Experimental results

- MoS2 (P63/mmc, 2H): unit cell (measured) c = 12.251 Å
- CaSi2 (CaSi2 type): unit cell (measured) a = 3.89 Å, c = 30.5 Å
- NbS2 (R3m): unit cell (measured) a = 3.34 Å, c = 17.86 Å
- La6Mn3.33S14 (P63, Ce6Al3.33S14 type): unit cell (measured) a = 10.24 Å, c = 6.05 Å
- EuB6 (Pm-3m, CaB6 type, 300 K): unit cell (measured) a = 4.178 Å
- TiO2 (I41/amd, anatase): unit cell (measured) a = 3.784 Å, c = 9.507 Å
- Al3Zr (I4/mmm, D0_23): unit cell (measured) a = 4.01 Å, c = 17.3 Å
- SrIrO3 (powder, monoclinic distorted 6H): unit cell (measured) a = 5.6 Å, b = 9.62 Å, c = 14.17 Å
- Ca(UO2)4(AsO4)2(OH)4(H2O)6 (arsenuranylite): unit cell (measured) a = 15.4 Å, b = 17.4 Å, c = 13.768 Å
- Ba2GdTaO6 (tetragonal): unit cell (measured) a = 5.997 Å, c = 8.518 Å
- AlPO4 (P3121, berlinite): unit cell (measured) a = 4.943 Å, c = 10.974 Å
- NaSr3Al3F16 (jarlite): unit cell (measured) a = 15.99 Å, b = 10.82 Å, c = 7.24 Å
- CaC2 (C11 type): unit cell (measured) a = 3.88 Å, c = 6.38 Å
- Ti3Rh5 (Ge3Rh5 type): unit cell (measured) a = 5.36 Å
- La4NiS7 (tetragonal K2NiF4 type, subcell; superstructure has 4a): unit cell (measured) a = 4.081 Å
- Co (Fm-3m, α, fcc, phase stable above 422 C): unit cell (measured) a = 3.545 Å